Experimental results

## Sn (polycrystal, cast, 99.8% Sn)
Lab-measured results
density: 7.3 g/cm³

## In
Lab-measured results
density: 7.27 g/cm³

## Mg3Al2Si3O12 (pyrope, specific gravity, natural mineral, 298 K)
Lab-measured results
density: 3.582 g/cm³

## Mo3Ge (Pm-3n, β-W type)
Lab-measured results
density: 9.97 g/cm³

## Ag6HgSiSe6 (γ, orthorhombic)
Lab-measured results
density: 6.929 g/cm³

## WS2 (R3m, 3R)
Lab-measured results
density: 7.73 g/cm³

## LiAlSi2O6 (α-spodumene)
Lab-measured results
density: 3.184 g/cm³

## LiClO4 (orthorhombic, 293 K)
Lab-measured results
density: 2.43 g/cm³

## ZnS (zincblende, 300 K)
Lab-measured results
density: 4.11 g/cm³

## P (α, 293 K)
Lab-measured results
density: 1.82 g/cm³

## LiAl5O8 (cubic)
Lab-measured results
density: 3.6 g/cm³

## Pb (specific gravity)
Lab-measured results
density: 11.34 g/cm³

## Sr (printed as specific gravity)
Lab-measured results
density: 2.5 g/cm³

## Na2Pd3O4 (Immm, orthorhombic, X-ray density)
Lab-measured results
density: 6.49 g/cm³

## As (gray, rhombohedral, 293 K)
Lab-measured results
density: 5.73 g/cm³

## MgSeO4(H2O)6
Lab-measured results
density: 1.928 g/cm³

## ZrN (cubic, theoretical density)
Lab-measured results
density: 7.35 g/cm³

## SiC (particles or whiskers)
Lab-measured results
density: 3.2 g/cm³

## C (Fd-3m, diamond, from unit cell)
Lab-measured results
density: 3.5158 g/cm³

## Cu (approximate value, 298 K)
Lab-measured results
density: 8.93 g/cm³

## CrSi (P213, B20)
Lab-measured results
density: 5.38 g/cm³

## RbBr
Lab-measured results
density: 3.36 g/cm³

## CsH (face-centred cubic)
Lab-measured results
density: 3.42 g/cm³

## SnO (black tetragonal)
Lab-measured results
density: 6.32 g/cm³